Measured properties

Researchers measured Pd3Pb2 (at 640 nm, plumbopalladinite, R2, natural mineral) and found that its reflectance is 60.8 %.

Researchers measured FeAsS (at 540 nm, arsenopyrite, R1 orientation) and found that its reflectance is 49.7 %.

Researchers measured Ag2Se (at 546 nm, naumannite, R2, higher of two principal reflectances) and found that its reflectance is 36.5 %.

When Pd (at 2000 nm, smooth surface, 1370 K) is measured, the reflectance is 71 %.